Values from experiment

composition & method & electron mobility [cm²/(V s)] \\
\hline
GaAs (low doping, below 1e15 cm-3) & experiment & 8800 \\
TlInTe2 & experiment & 420 \\
InP (F-43m, sphalerite, 298 K) & experiment & 4600 \\
InP (maximum (intrinsic or purest) value, 300 K) & experiment & 5370 \\
ZnO (film, 7.5e+17 carriers per cm³, n-type, c-axis-oriented epitaxial film on sapphire, in the basal plane, Hall, 300 K) & experiment & 9.15 \\
Al (bulk metal, Hall, 298 K) & experiment & 10.1 \\
CdSe (P63mc, wurtzite, typical moderately doped material, 300 K) & experiment & 650 \\
InN (film, 1.8e+17 carriers per cm³) & experiment & 3010 \\
Ge (lattice (intrinsic) mobility) & experiment & 3900 \\
ZnO (purest material available, drift, 300 K) & experiment & 200 \\
Ag2S (α, n-type, 365 K) & experiment & 63.5 \\
Ge0.07GaN (P63mc, film, 1.3e+18 carriers per cm³, wurtzite, n-type, polycrystalline, sputtered at 400 C, 120 W, Hall) & experiment & 7 \\
Cd4Sb3 (β) & experiment & 1000 \\
InAs0.8P0.2 (n-type, doped, 295 K) & experiment & 14000 \\
InSb (500 K) & experiment & 28500 \\
ZnO (film, 1e+20 carriers per cm³, n-type, doped with 3% Al) & experiment & 7.2 \\
InN (film, 1.5e+17 carriers per cm³) & experiment & 3570 \\
GaN (bulk, not 2DEG) & experiment & 800 \\
ZnO (film, 7.9e+18 carriers per cm³, n-type, N-doped (0.3% NH3 flow), annealed in N2 at 800 C, Hall) & experiment & 15.33 \\
SiC (P63mc, 4e+16 carriers per cm³, 6H, n-type, sublimation grown, Hall) & experiment & 500 \\
Ga2O3 (film, 7.5e+19 carriers per cm³, β, Si-doped, homoepitaxial PLD film on (010) substrate, Hall) & experiment & 26.9 \\
Al0.28In0.72N (film, 90 nm layer sputtered at 600 C, Hall) & experiment & 11.4 \\
ZnSe (F-43m, zincblende, high-purity, 300 K) & experiment & 600 \\
GaAs (As+ and SiF+ dual-implanted thin active layer, annealed 1050 C for 6 s, 44% activation, Hall, 298 K) & experiment & 2620 \\